ErFe4B (6i site, for Fe, 77 K) by measurement -> hyperfine field 18.5 T
LuFeO3 (orthorhombic perovskite, for Fe, 298 K) by measurement -> hyperfine field 48.9 T
K2IrCl6 (for Ir, 1.52 K) by measurement -> hyperfine field 39.5 T
Ni (for Ni, 4.2 K) by measurement -> hyperfine field 7.491 T
Fe2O3 (γ (maghemite), octahedral Fe3+, for Fe, 298 K) by measurement -> hyperfine field 50.5 T
Ho (for Ho, 4.2 K) by measurement -> hyperfine field 726.5 T
Eu1.85Sr0.15Cu0.99Fe0.01O4 (polycrystal, T', E site (fourfold), from relaxation lineshape, for Fe, 4.2 K) by measurement -> hyperfine field 34 T
FeOOH (goethite, for Fe, 295 K) by measurement -> hyperfine field 38.2 T